Experimental results

Na2O2 (298 K) by measurement -> standard entropy 95 J/(mol K)
Cu2Te (hexagonal, 298 K) by measurement -> standard entropy 134.7 J/(mol K)
KI (298 K) by measurement -> standard entropy 106 J/(mol K)
PbO (298 K) by measurement -> standard entropy 68.7 J/(mol K)
Pb (Fm-3m, fcc, 298.15 K) by measurement -> standard entropy 64.81 J/(mol K)
Na2Si2O5 (298 K) by measurement -> standard entropy 164.4 J/(mol K)
Cs (298 K) by measurement -> standard entropy 84.3 J/(mol K)
Ca3(PO4)2 (298 K) by measurement -> standard entropy 240.9 J/(mol K)
NH4ClO4 (Pnma, orthorhombic, H0_2, 298 K) by measurement -> standard entropy 184.2 J/(mol K)
MgSO4 (298 K) by measurement -> standard entropy 91.63 J/(mol K)
NaAlSi3O8 (analbite, 298 K) by measurement -> standard entropy 225.6 J/(mol K)
Na2SO4 (α, orthorhombic, 298 K) by measurement -> standard entropy 149.5 J/(mol K)
CaH2 by measurement -> standard entropy 41.84 J/(mol K)
NaVO3 (298 K) by measurement -> standard entropy 113.8 J/(mol K)
Ga2O3 (monoclinic, 298 K) by measurement -> standard entropy 84.98 J/(mol K)
KAlSi3O8 (microcline, 298.15 K) by measurement -> standard entropy 216 J/(mol K)
Ag (fcc, 298 K) by measurement -> standard entropy 42.6 J/(mol K)
Al2O3(H2O)3 (hydrargillite (gibbsite), 298 K) by measurement -> standard entropy 140.21 J/(mol K)
CuI (298 K) by measurement -> standard entropy 96.6 J/(mol K)
PbF2 (orthorhombic) by measurement -> standard entropy 110.5 J/(mol K)
Na2O (α, cubic, 298 K) by measurement -> standard entropy 75 J/(mol K)
Fe4N (P-43m, cubic, 298 K) by measurement -> standard entropy 155.3 J/(mol K)
VS (298 K) by measurement -> standard entropy 60.7 J/(mol K)
S (298 K) by measurement -> standard entropy 32.1 J/(mol K)
FeSO4 (Cmcm, 298.15 K) by measurement -> standard entropy 121 J/(mol K)
HgO (red form, 298 K) by measurement -> standard entropy 71.97 J/(mol K)
Fe2Ti (hexagonal, 298 K) by measurement -> standard entropy 74.5 J/(mol K)
Ni (fcc, 298 K) by measurement -> standard entropy 29.9 J/(mol K)
Tl2S (298 K) by measurement -> standard entropy 151 J/(mol K)
BiCl3 (298 K) by measurement -> standard entropy 191.6 J/(mol K)
NH4HCO3 (298 K) by measurement -> standard entropy 120.9 J/(mol K)
Th (298 K) by measurement -> standard entropy 51.8 J/(mol K)